Laboratory data

- Cs2EuNb6Cl18 (R-3, for Eu-Cl): bond length (experimental) 2.92 Å
- BaTiO3 (tetragonal perovskite, four of six bonds, for Ti-O, 298 K): bond length (experimental) 2 Å